Experimental results

Experiment gives NiO (form factor extrapolated to Q = 0, for Ni) an ordered moment of 1.81 μB.
Experiment gives AlFe3 (Fe A site, ordered alloy, for Fe) an ordered moment of 1.5 μB.